- Ca3Fe2Si3O12 (andradite): magnetic order (experimental) antiferromagnetic
- FeRh (becomes ferromagnetic near room temperature): magnetic order (experimental) antiferromagnetic
- CePtSn (orthorhombic, CeNiSn type): magnetic order (experimental) antiferromagnetic
- SrFeO3 (helical spin structure): magnetic order (experimental) antiferromagnetic